Values from experiment

NaK3(SO4)2 (P-3m1) | measured | unit cell a = 5.67 Å, c = 7.34 Å
InAs (293 K) | measured | unit cell a = 6.04 Å
MnO2 (α, tP6) | measured | unit cell a = 4.4 Å
NaSnS2 (trigonal structure) | measured | unit cell a = 3.69 Å
In(PO3)3 (C form) | measured | unit cell a = 10.907 Å, b = 19.621 Å, c = 9.674 Å
B4Si (B4C type) | measured | unit cell a = 6.33 Å, c = 12.736 Å
Mg2Ge (Fm-3m, C1) | measured | unit cell a = 6.37 Å
W (bcc, pyrolytic deposit) | measured | unit cell a = 3.16 Å
Cu3YSe3 (P-3, trigonal) | measured | unit cell a = 4.06 Å, c = 6.61 Å
Na2Mn5FeAl(PO4)6 (bobfergusonite, cell transformed from P21/n to C2/c setting) | measured | unit cell a = 12.045 Å, b = 12.486 Å, c = 12.773 Å
Sc (P63/mmc, close-packed hexagonal) | measured | unit cell a = 3.308 Å, c = 5.267 Å
Al (fcc, 99.996% purity, 293 K) | measured | unit cell a = 4.049 Å
K2BeF4 (beta-K2SO4 type) | measured | unit cell a = 5.69 Å, b = 9.9 Å, c = 7.27 Å
Ba2CuO4 (I4/mmm, film) | measured | unit cell a = 3.85 Å, c = 14.6 Å
MnS (F-43m, sphalerite, 298 K) | measured | unit cell a = 5.6 Å
GaYb2 (PbCl2 type) | measured | unit cell a = 7.063 Å, b = 5.05 Å, c = 9.427 Å
HoPd2P2 (I4/mmm, powder, ThCr2Si2 type) | measured | unit cell a = 4.022 Å, c = 9.833 Å
In2S3 (film, cubic, Sn-doped, Sn:In 0.25% in spray solution, 298 K) | measured | unit cell a = 10.707 Å
K2TcF6 (P-3m1, K2GeF6 type) | measured | unit cell a = 5.807 Å, c = 4.645 Å
TbRu3B2 (P6/mmm, hexagonal CeCo3B2 type) | measured | unit cell a = 5.495 Å
Pb2O(CrO4) (lanarkite type) | measured | unit cell a = 13.8 Å, b = 5.7 Å, c = 7.1 Å
H0.10WO3 (tetragonal) | measured | unit cell a = 5.207 Å, c = 3.868 Å
U (α, orthorhombic) | measured | unit cell a = 2.855 Å, b = 5.859 Å, c = 4.958 Å
Mg5Lu6Si5O24 (Ia-3d) | measured | unit cell a = 11.99 Å